Measured properties

Al5Fe2 (for Fe) was studied experimentally, and its quadrupole splitting equals 0.46 mm/s.